compound & method & bond length [Å] \\
\hline
Cs3Bi2Br9 (terminal Br, for Bi-Br) & experiment & 2.7 \\
CsBi4Te6 (average Bi-Te bond, for Bi-Te) & experiment & 3.2 \\